As measured, Na2O (298 K) is found to have a formation enthalpy of -416 kJ/mol. As measured, CdTe (298 K) is found to have a formation enthalpy of -100 kJ/mol. As measured, PrO1.703 (298 K) is found to have a formation enthalpy of -936 kJ/mol. BaCO3 (Pnma, witherite, 298.15 K) was studied experimentally, and its formation enthalpy equals -1220 kJ/mol. Fe3O4 was studied experimentally, and its formation enthalpy equals -1070 kJ/mol. As measured, MnO2 (298 K) is found to have a formation enthalpy of -518 kJ/mol. As measured, MgH2 (P42/mnm, rutile, 298 K) is found to have a formation enthalpy of -74 kJ/mol. ThS (face-centred cubic) was studied experimentally, and its formation enthalpy equals -419 kJ/mol. As measured, U3O5F8 (298.15 K) is found to have a formation enthalpy of -5190 kJ/mol. MgH2 was studied experimentally, and its formation enthalpy equals -75 kJ/mol. V2O3 (298 K) was studied experimentally, and its formation enthalpy equals -1210 kJ/mol. CdBr2 (R-3m, C19, 298.15 K) was studied experimentally, and its formation enthalpy equals -316 kJ/mol. V2O5 (298 K) was studied experimentally, and its formation enthalpy equals -1600 kJ/mol. YRh (298 K) was studied experimentally, and its formation enthalpy equals -152 kJ/mol. As measured, SiO2 (low tridymite, 298 K) is found to have a formation enthalpy of -908 kJ/mol. As measured, NaBH4 (cubic, 298 K) is found to have a formation enthalpy of -183 kJ/mol. Cu3P (hexagonal, 298 K) was studied experimentally, and its formation enthalpy equals -151 kJ/mol. As measured, NaF (298 K) is found to have a formation enthalpy of -569 kJ/mol. As measured, Tl5Te2Br (298 K) is found to have a formation enthalpy of -344 kJ/mol. As measured, BaUO3 (perovskite, 298 K) is found to have a formation enthalpy of -1690 kJ/mol. Sn(OH)2 (amorphous) was studied experimentally, and its formation enthalpy equals -561 kJ/mol. CaSO4 (β, 298 K) was studied experimentally, and its formation enthalpy equals -1420 kJ/mol. UBi2 (298 K) was studied experimentally, and its formation enthalpy equals -102 kJ/mol. ErI3 (298 K) was studied experimentally, and its formation enthalpy equals -613 kJ/mol.